{"formula": "NdCo2Si2 (I4/mmm, ThCr2Si2 type, for Co-Si)", "source": "measured", "bond length [Å]": 2.32}
{"formula": "V3Si (Pm-3n, A15, for V-V)", "source": "measured", "bond length [Å]": 2.36}
{"formula": "ZrI2 (CdX2 type, for Zr-I)", "source": "measured", "bond length [Å]": 2.97}
{"formula": "CdB4O7 (mean over BO4 tetrahedra, for B-O)", "source": "measured", "bond length [Å]": 1.47}